Values from experiment

Q: What bulk modulus has been measured for H2 (hcp, para-hydrogen, from heat capacity data, extrapolated to zero pressure)?
A: 0.176 GPa.